| composition | thermal conductivity [W/(m K)], experimental |
|---|---|
| B (1000 K) | 6.3 |
| Bi2Te2.1Se0.9 (n-type) | 1.2 |
| SiO2 (amorphous, fused silica, 298 K) | 1.5 |
| Mg (approximate value) | 150 |
| Ca3Co4O9 (ceramic, oxygen excess delta, 800 K) | 1.25 |
| Pr (polycrystal, 300 K) | 13 |
| MgO (cubic) | 48.4 |
| ZrCoBi (half-Heusler, lattice part, undoped, 298 K) | 9 |
| YAlO3 (doped with 1 at.% Nd, 298 K) | 11 |
| As2S3 (amorphous) | 0.2 |
| Al (99.5% pure, 373 K) | 206 |
| Cu2SiS3 (high-temperature phase, 300 K) | 2.3 |
| C (pyrolytic graphite, parallel to deposition surface, in the basal plane) | 250 |
| Al2O3 (ceramic, sintered substrate with a few % sintering aid) | 20 |
| TiN (typical value, 373.2 K) | 25 |
| W (commercially pure, 293 K) | 174 |